Experiments find that Cd3As2 (tetragonal, 298 K) has a standard entropy of 207.1 J/(mol K).
Experiments find that SrCl2 (298 K) has a standard entropy of 117.2 J/(mol K).
Experiments find that Ni3S4 (cubic, 298 K) has a standard entropy of 186.6 J/(mol K).
Experiment gives Mg3Si2O5(OH)4 (298 K) a standard entropy of 221.3 J/(mol K).
Experiments find that Lu (P63/mmc, hcp, 298 K) has a standard entropy of 51 J/(mol K).
Experiment gives NbO2 (298 K) a standard entropy of 53.172 J/(mol K).
Experiments find that HBO2 (orthorhombic) has a standard entropy of 50.21 J/(mol K).
Experiment gives BiCl3 (298.15 K) a standard entropy of 177 J/(mol K).
Experiment gives NaF (villiaumite) a standard entropy of 51.3 J/(mol K).
Experiment gives Ho2O3 (cubic, 298 K) a standard entropy of 158.2 J/(mol K).
Experiment gives ZrN (298 K) a standard entropy of 38.89 J/(mol K).
Experiment gives Na3VO4 (hexagonal) a standard entropy of 190.1 J/(mol K).
Experiments find that LaAl2 (298 K) has a standard entropy of 98.76 J/(mol K).
Experiments find that Sb2O3 (Pccn, valentinite, 298 K) has a standard entropy of 123 J/(mol K).
Experiment gives WO3 (298.15 K) a standard entropy of 75.912 J/(mol K).
Experiment gives W (298 K) a standard entropy of 32.78 J/(mol K).
Experiments find that Cs (bcc, 298 K) has a standard entropy of 85.2 J/(mol K).
Experiments find that Nd2O3 (298.15 K) has a standard entropy of 158.57 J/(mol K).
Experiment gives Fe(OH)3 (precipitate, 298 K) a standard entropy of 106.7 J/(mol K).
Experiments find that InN (hexagonal, 298 K) has a standard entropy of 43.5 J/(mol K).
Experiment gives Ta2O5 (β, 298 K) a standard entropy of 143.1 J/(mol K).
Experiments find that TiC (298 K) has a standard entropy of 24.74 J/(mol K).
Experiments find that B4C (298 K) has a standard entropy of 27.07 J/(mol K).
Experiments find that PdS (tetragonal) has a standard entropy of 56 J/(mol K).
Experiments find that NaAlSi3O8 (analbite) has a standard entropy of 226.4 J/(mol K).
Experiment gives AlOOH (Pnma, diaspore, 298 K) a standard entropy of 35.4 J/(mol K).
Experiments find that NH4Cl (solid, 298 K) has a standard entropy of 96 J/(mol K).
Experiments find that CaI2 (298 K) has a standard entropy of 142.3 J/(mol K).
Experiments find that ZrO2 (P21/c, monoclinic, 298 K) has a standard entropy of 50.32 J/(mol K).
Experiments find that ZnS (F-43m, sphalerite, 298.15 K) has a standard entropy of 58.66 J/(mol K).
Experiment gives UN (recommended average, 298 K) a standard entropy of 62.43 J/(mol K).
Experiment gives FeMoO4 (298 K) a standard entropy of 129.3 J/(mol K).